| compound | cohesive energy [kJ/mol], experimental |
|---|---|
| Na (enthalpy of atomisation at 298 K, not 0 K, 298 K) | 107.5 |
| Ge (standard sublimation enthalpy to atoms) | 372 |
| K (sublimation energy to atomic gas) | 90 |
| HgO | 400 |
| C (atomisation enthalpy) | 717 |
| S (enthalpy of atomisation, S(s) to S(g)) | 277 |
| Pt (ccp, heat of atomization at 298 K, 298 K) | 566 |
| Cu (sublimation enthalpy at 298 K, 298 K) | 339 |
| Nb (standard enthalpy of atomization at 25 C, most stable form, 298 K) | 743 |
| Pb (atomization enthalpy at 25 C, 298 K) | 195.2 |
| Ir (heat of atomisation) | 665 |
| InSb | 542 |
| Na2SO3 (enthalpy of atomisation at 298 K, 298 K) | 2364 |
| MgO (sum over several changes of state) | 1013 |
| Ge (enthalpy of atomisation) | 376.6 |
| CuO (standard enthalpy of atomisation at 298 K, 298 K) | 744.8 |